Measured properties

Experiment gives Ti (polycrystal, commercially pure, ASTM grade 3, 698 K) a thermal conductivity of 18.1 W/(m K).
Experiments find that LiInS2 (along c) has a thermal conductivity of 7.6 W/(m K).
Experiment gives PbO (ceramic, bulk density 7.98 g/cm3, 310.9 K) a thermal conductivity of 2.77 W/(m K).
Experiment gives Se (along c, 150 K) a thermal conductivity of 7.6 W/(m K).
Experiments find that Ni (673 K) has a thermal conductivity of 59.31 W/(m K).
Experiments find that Se (along c, 400 K) has a thermal conductivity of 5.4 W/(m K).
Experiments find that Cr2O3 (373 K) has a thermal conductivity of 32 W/(m K).
Experiments find that CaWO4 (I41/a) has a thermal conductivity of 2.01 W/(m K).
Experiment gives Fe3C (cementite, 300 K) a thermal conductivity of 8 W/(m K).
Experiments find that Si3N4 (ceramic, pressureless sintered, density 3.15 g/cm3, 298 K) has a thermal conductivity of 12.56 W/(m K).
Experiments find that C (graphite, pyrolytic graphite, along c, 600 K) has a thermal conductivity of 2.68 W/(m K).
Experiment gives Al2O3 (ceramic, packaging ceramic, density 3.61 g/cm3) a thermal conductivity of 25 W/(m K).
Experiment gives SnO2 (P42/mnm, rutile, in the basal plane) a thermal conductivity of 55 W/(m K).
Experiment gives AgCl (250 K) a thermal conductivity of 1.25 W/(m K).
Experiment gives (ZnO)5(In0.97Y0.03)2O3 (ceramic, 1060 K) a thermal conductivity of 3.6 W/(m K).
Experiment gives Ta2C (ceramic, pressed and sintered, 293 K) a thermal conductivity of 36 W/(m K).